## SiO2 (amorphous, fused silica, 173 K)
Experimental results
thermal conductivity: 1.05 W/(m K)

## K (solid)
Experimental results
thermal conductivity: 108.3 W/(m K)

## CaAl2Si2O8 (anorthite, bulk average, natural An96, from water-saturated powder)
Experimental results
thermal conductivity: 1.67 W/(m K)

## Ca3AlSb3 (lattice part, Na-doped, Dulong-Petit heat capacity used, 1050 K)
Experimental results
thermal conductivity: 0.6 W/(m K)

## Al2O3 (ceramic, α, 273 K)
Experimental results
thermal conductivity: 35 W/(m K)

## BN (hexagonal, pyrolytic BN, along c, 273 K)
Experimental results
thermal conductivity: 1.46 W/(m K)

## Zr (173 K)
Experimental results
thermal conductivity: 26.5 W/(m K)

## In (358 K)
Experimental results
thermal conductivity: 86 W/(m K)

## Mg (solid at melting point, 923 K)
Experimental results
thermal conductivity: 150 W/(m K)

## Cd (291 K)
Experimental results
thermal conductivity: 93.7 W/(m K)

## SiO2 (amorphous, 373 K)
Experimental results
thermal conductivity: 1.59 W/(m K)

## UO2 (O/U 2.00, 5.3% porosity, 1070 K)
Experimental results
thermal conductivity: 3.7 W/(m K)